Reported measurements

## Ba2NaNb5O15 (4/mmm to 4mm transition)
Lab-measured results
ferroelectric Curie temperature: 560 °C

## BaTiO3 (ceramic, approximate, dielectric peak)
Lab-measured results
ferroelectric Curie temperature: 120 °C

## PbSc0.5Ta0.5O3 (ceramic, material used in field-induced mode)
Lab-measured results
ferroelectric Curie temperature: 25 °C

## BaTiO3 (cubic to tetragonal transition)
Lab-measured results
ferroelectric Curie temperature: 120 °C